Measured properties

- Fe (saturation induction, total impurities below 0.005%): saturation magnetisation (measured) 2.15 T
- MgFe2O4 (depends on heat treatment, 298 K): saturation magnetisation (measured) 0.14 T